Laboratory data

Experiment gives Si (intrinsic (low dopant concentration), for B) an activation energy of diffusion of 3.5 eV.

Experiments find that GaP (concentration dependence not accounted for, for Zn) has an activation energy of diffusion of 2.1 eV.

Experiments find that Si (for Ti) has an activation energy of diffusion of 1.8 eV.

Experiments find that KF (polycrystal, pressed powder, for K, 853 to 1113 K) has an activation energy of diffusion of 1.8 eV.

Experiment gives Co (for Co) an activation energy of diffusion of 2.8 eV.

Experiment gives Cu (for Ni) an activation energy of diffusion of 2.3 eV.

Experiments find that CoO (for O, 1450 to 1830 K) has an activation energy of diffusion of 4.1 eV.

Experiment gives ScH1.7 (for H, 553 to 903 K) an activation energy of diffusion of 0.55 eV.

Experiment gives Ge (for Ga) an activation energy of diffusion of 3.1 eV.